Values from experiment

When KAl2(AlSi3O10)(OH)2 (at 589 nm, muscovite, greatest principal value) is measured, the refractive index is 1.59.
Researchers measured CaSi4Al2O12(H2O)4 (Cm, at 589 nm, laumontite, greatest principal value) and found that its refractive index is 1.52.
When CaSO4 (P6222, at 589 nm, γ (soluble anhydrite), hexagonal, may retain under 0.05 H2O, in the basal plane) is measured, the refractive index is 1.505.
Researchers measured ZnS (at 589.3 nm, uniaxial (hexagonal) form, along c) and found that its refractive index is 2.378.